| Compound | Gap (eV) |
|---|---|
| NdFeO₃ | 2.06 |
| Nd₂Se₃ | 1.6 |